The band gap of Na6Cd7S10 (2.62 eV) is narrower than that of sodium tetrathiostannate (3.25 eV).